Measured properties

formula, source, linear thermal expansion coefficient [10⁻⁶/K]
"MgO (ceramic, typical value)", experimental, 12
ZnO (whiskers), experimental, 4
"Re (along c, 293 to 1200 K)", experimental, 6.25
"Pu (P21/m, α, monoclinic, 293 K)", experimental, 54
"Y0.2Sr0.8V0.9Nb0.1O3 (oxygen-nonstoichiometric (3-delta), in 10% H2-N2, 373 to 1273 K)", experimental, 14.9
"NaPO3 (amorphous, melt-quenched metaphosphate glass, nominal composition, 323 to 393 K)", experimental, 22.03
"GdVO4 (doped with 1.2 at.% Nd, along c)", experimental, 7.3
"Si3N4 (α, 293 to 1693 K)", experimental, 3
"SiC (ceramic, 98% SiC with free Si, 293 to 1273 K)", experimental, 4
"Cu (polycrystal, oxygen-free high-conductivity, annealed)", experimental, 17
"SiO2 (amorphous, fused quartz, 273 to 1473 K)", experimental, 0.585
"BeO (ceramic, not stated whether mean up to T, 1273 K)", experimental, 9.1
KCl (500 K), experimental, 44.9
"TiO2 (P42/mnm, rutile, along c)", experimental, 9
PbTiO3 (298 to 623 K), experimental, -4.5
"Mg (polycrystal, hcp)", experimental, 24.5
"Mg2Al4Si5O18 (ceramic, cordierite)", experimental, 1.8
"Ir0.7504Os0.1264Pt0.1232 (well-annealed alloy, provisional value, 293 K)", experimental, 6.7
"Al2O3 (ceramic, 99.5% purity, 298 K)", experimental, 6.3
Ba (200 K), experimental, 19.5
"Al2O3 (sapphire, 60° orientation, 293 to 323 K)", experimental, 5.8
"Al2O3 (ceramic, typical value)", experimental, 8
"SiO2 (amorphous, SRM739 fused silica, 293 K)", experimental, 0.48
"Pd (fcc, 273 to 373 K)", experimental, 11